Values from experiment

- NaAlSi3O8 (low albite, adjusted for consistency with phase equilibria, 298 K): standard entropy (measured) 207.44 J/(mol K)
- BaBr2 (298.15 K): standard entropy (measured) 148.53 J/(mol K)
- FeO (298.15 K): standard entropy (measured) 57.49 J/(mol K)
- CuIn3Se5 (298 K): standard entropy (measured) 373 J/(mol K)
- Ca2Al2Si3O10(OH)2 (prehnite, 298 K): standard entropy (measured) 292.75 J/(mol K)
- Pr (hcp, 298.15 K): standard entropy (measured) 73.93 J/(mol K)
- FeSiO3 (298 K): standard entropy (measured) 92.8 J/(mol K)
- NaH2PO4 (298 K): standard entropy (measured) 128 J/(mol K)
- PbTe (cubic): standard entropy (measured) 118 J/(mol K)
- Cu3TlTe2 (298 K): standard entropy (measured) 263 J/(mol K)
- MgAl2O4 (298 K): standard entropy (measured) 80.62 J/(mol K)
- CaSiO3 (wollastonite, 298 K): standard entropy (measured) 81.69 J/(mol K)
- HgS (red, 298.15 K): standard entropy (measured) 82.42 J/(mol K)
- Ag2S (298 K): standard entropy (measured) 146 J/(mol K)
- Cs (Im-3m, A2 (bcc), 298 K): standard entropy (measured) 84.3 J/(mol K)
- MgWO4 (monoclinic, 298 K): standard entropy (measured) 101 J/(mol K)